[lab-measured] CdSe (acceptor, for excess Se): defect level above the valence band = 14 kcal/mol